Experimental results

LiNbO3 (along 36° rotated Y) by measurement -> longitudinal speed of sound 7300 m/s
LiNbO3 (along 36° rotated y) by measurement -> longitudinal speed of sound 7300 m/s
IrSb3 (Im-3, skutterudite, 298 K) by measurement -> longitudinal speed of sound 4675 m/s
CaSO4 (anhydrite) by measurement -> longitudinal speed of sound 5640 m/s
SiO2 (quartz, X-cut, compressional mode, along a) by measurement -> longitudinal speed of sound 5700 m/s
SnTe (Fm-3m, rock salt, along [110], 300 K) by measurement -> longitudinal speed of sound 3012 m/s
Ag (293 K) by measurement -> longitudinal speed of sound 3704 m/s
Ru (P63/mmc, hcp, 293 K) by measurement -> longitudinal speed of sound 6530 m/s
Bi (trigonal, 293 K) by measurement -> longitudinal speed of sound 2298 m/s
Al2O3 (along a) by measurement -> longitudinal speed of sound 11030 m/s
Si (Fd-3m, diamond, along [100], 298 K) by measurement -> longitudinal speed of sound 8396 m/s
C (Fd-3m, diamond, approximate) by measurement -> longitudinal speed of sound 18000 m/s
Y3Al5O12 (along [100]) by measurement -> longitudinal speed of sound 8600 m/s
Zn4Si2O7(OH)2(H2O) (hemimorphite, near a-b plane; along = direction cosines, along [-0.043,0.998,-0.036], 298 K) by measurement -> longitudinal speed of sound 6471 m/s
LiNbO3 (Z cut, along c) by measurement -> longitudinal speed of sound 7330 m/s
Ho (P63/mmc, hcp, 293 K) by measurement -> longitudinal speed of sound 3040 m/s
Gd8.67(SiO4)6O (P63/m, oxyapatite) by measurement -> longitudinal speed of sound 5766.3 m/s
Zn4Si2O7(OH)2(H2O) (hemimorphite, near a-b plane; along = direction cosines, along [-0.998,-0.051,0.029], 298 K) by measurement -> longitudinal speed of sound 5066 m/s
B4C (ceramic, sintered) by measurement -> longitudinal speed of sound 14500 m/s
Zn4Si2O7(OH)2(H2O) (hemimorphite, near a-b plane; along = direction cosines, along [-0.533,0.846,0.005], 298 K) by measurement -> longitudinal speed of sound 6161 m/s
GaP (along [111]) by measurement -> longitudinal speed of sound 6640 m/s
K0.47Na0.53NbO3 (poled along [001]C, along [100], 298 K) by measurement -> longitudinal speed of sound 7093 m/s
Ti (P63/mmc, polycrystal, hcp) by measurement -> longitudinal speed of sound 6021 m/s
C (diamond, natural diamond, along [110]) by measurement -> longitudinal speed of sound 18200 m/s
Cu0.7Zn0.3 (brass, 70% Cu 30% Zn) by measurement -> longitudinal speed of sound 4700 m/s
Ni (polycrystal, hard) by measurement -> longitudinal speed of sound 5814 m/s
Al23O27N5 (Fd-3m, polycrystal, γ-AlON, cubic spinel structure) by measurement -> longitudinal speed of sound 10250 m/s
Zn4Si2O7(OH)2(H2O) (hemimorphite, near b-c plane; along = direction cosines, along [0.018,-0.707,0.708], 298 K) by measurement -> longitudinal speed of sound 5521 m/s
BaSO4 (Pnma, barite, isotropic average, natural mineral) by measurement -> longitudinal speed of sound 4340 m/s
PbTiO3 (ceramic, poled, thickness mode, along poling axis) by measurement -> longitudinal speed of sound 4240 m/s
In (tetragonal, 293 K) by measurement -> longitudinal speed of sound 2460 m/s
Bi6Cu2Se3.4Br0.6O6 (polycrystal) by measurement -> longitudinal speed of sound 2814 m/s